Measured properties

When Cu (absolute thermopower, smoothed reference values, 573 K) is measured, the Seebeck coefficient is 3.32 μV/K.

Researchers measured Ba7.65Ga14.51Si31.84 (Pm-3n, polycrystal, 5.6e+20 carriers per cm³, type-I clathrate, n-type, 298 K) and found that its Seebeck coefficient is -54.6 μV/K.

When Ni (200 K) is measured, the Seebeck coefficient is -13.5 μV/K.

When CoSi2 is measured, the Seebeck coefficient is -8 μV/K.

Researchers measured Tl5Te3 (In5Bi3 type, 320 K) and found that its Seebeck coefficient is 18 μV/K.

When Bi2Te3 (film, 1e+20 carriers per cm³, n-type, layered-smooth PLD film, 298 K) is measured, the Seebeck coefficient is -186 μV/K.

When Fe2VAl0.97Si0.03 (negative extremum versus temperature, 200 K) is measured, the Seebeck coefficient is -230 μV/K.

When Bi2S3 (Pnma, polycrystal, 6.1e+18 carriers per cm³, n-type, undoped, sintered, 298 K) is measured, the Seebeck coefficient is -348 μV/K.

Researchers measured YC2 (I4/mmm, polycrystal, CaC2 type, 293 K) and found that its Seebeck coefficient is -4.9 μV/K.

When Nb3Sb (Pm-3n, β-W) is measured, the Seebeck coefficient is -3 μV/K.

When Sr8Ga16Ge30 (8.5e+20 carriers per cm³, clathrate, 500 K) is measured, the Seebeck coefficient is -115 μV/K.

When Nd1.85Ce0.15CuO4 (near optimal doping, 298 K) is measured, the Seebeck coefficient is -1.25 μV/K.

Researchers measured Ba (older Pb reference scale, 300 K) and found that its Seebeck coefficient is 12.1 μV/K.

Researchers measured Fe (polycrystal, bcc, approximate maximum, 200 K) and found that its Seebeck coefficient is 18 μV/K.

When Cu (298 K) is measured, the Seebeck coefficient is 1.8 μV/K.

When NbCoSn (4.8e+20 carriers per cm³, n-type, nearly single-phase, directionally solidified, approximate temperature, 900 K) is measured, the Seebeck coefficient is -250 μV/K.